Q: What standard entropy has been measured for ErCl3(H2O)6 (monoclinic)?
A: 399 J/(mol K).

Task: give the experimental result for Al2SiO5 (kyanite, 298 K).
Answer: standard entropy 82.3 J/(mol K)

Task: give the experimental result for CdSe (α, 298.15 K).
Answer: standard entropy 86.76 J/(mol K)

Q: What standard entropy has been measured for Ni (298 K)?
A: 30 J/(mol K).

Task: give the experimental result for NaAlSiO4 (298 K).
Answer: standard entropy 124.3 J/(mol K)

Task: give the experimental result for KCl (298.15 K).
Answer: standard entropy 82.59 J/(mol K)

Task: give the experimental result for Al(OH)3 (P21/c, gibbsite, 298 K).
Answer: standard entropy 68.4 J/(mol K)

Task: give the experimental result for Fe3O4 (298 K).
Answer: standard entropy 146 J/(mol K)

Task: give the experimental result for Hg2Cl2 (calomel, 298 K).
Answer: standard entropy 192.4 J/(mol K)

Q: What standard entropy has been measured for KI (298.15 K)?
A: 104.4 J/(mol K).

Task: give the experimental result for CoB (298 K).
Answer: standard entropy 30.6 J/(mol K)

Q: What standard entropy has been measured for CuO (tenorite, 298.15 K)?
A: 42.63 J/(mol K).

Q: What standard entropy has been measured for TiO2 (298 K)?
A: 50.6 J/(mol K).

Task: give the experimental result for AuCl3 (monoclinic, 298.15 K).
Answer: standard entropy 152 J/(mol K)

Task: give the experimental result for ScF3 (hexagonal, 298 K).
Answer: standard entropy 89.1 J/(mol K)

Task: give the experimental result for Ca4Ti3O10 (298 K).
Answer: standard entropy 328.6 J/(mol K)

Task: give the experimental result for ZnSO4(H2O) (monoclinic, 298 K).
Answer: standard entropy 145.5 J/(mol K)

Task: give the experimental result for ZnCl2 (298 K).
Answer: standard entropy 111.5 J/(mol K)

Q: What standard entropy has been measured for CaS (cubic, 298 K)?
A: 56.5 J/(mol K).

Q: What standard entropy has been measured for Sn (white (I), 298 K)?
A: 51.55 J/(mol K).

Task: give the experimental result for Sm (298 K).
Answer: standard entropy 69.57 J/(mol K)

Task: give the experimental result for UOBr2 (298.15 K).
Answer: standard entropy 157.57 J/(mol K)

Task: give the experimental result for Cu9TlTe5 (298 K).
Answer: standard entropy 621 J/(mol K)

Task: give the experimental result for Na2B4O7 (298 K).
Answer: standard entropy 189 J/(mol K)

Task: give the experimental result for As (grey, 298 K).
Answer: standard entropy 35 J/(mol K)

Task: give the experimental result for V2O4 (298 K).
Answer: standard entropy 96.72 J/(mol K)

Q: What standard entropy has been measured for Ag2S (α, 298 K)?
A: 144.4 J/(mol K).

Q: What standard entropy has been measured for CdBr2 (298 K)?
A: 137.2 J/(mol K).

Task: give the experimental result for CaMg2 (γ, 298 K).
Answer: standard entropy 104.27 J/(mol K)

Q: What standard entropy has been measured for CrCl3 (298 K)?
A: 125.5 J/(mol K).

Q: What standard entropy has been measured for S (orthorhombic, 298.15 K)?
A: 32.1 J/(mol K).

Q: What standard entropy has been measured for SiO2 (crII, 298.15 K)?
A: 41.46 J/(mol K).